TbFeSi (P4/nmm, PbFCl type) by measurement -> Curie-Weiss temperature 110 K
Rh2MnPb (Fm-3m, L2_1) by measurement -> Curie-Weiss temperature 348 K
Gd3Fe5O12 (amorphous) by measurement -> Curie-Weiss temperature -10 K
ZnCr2Se4 by measurement -> Curie-Weiss temperature 115 K
Cu0.912Mn0.088 (annealed spin-glass alloy, Curie-Weiss fit between T0 and 2T0) by measurement -> Curie-Weiss temperature 6 K
ErRh4B4 (approximate, uncertainty 1 K) by measurement -> Curie-Weiss temperature 1 K
RbFe5(MoO4)7 (P21/m) by measurement -> Curie-Weiss temperature -13 K
Cs2FeO4 by measurement -> Curie-Weiss temperature -25 K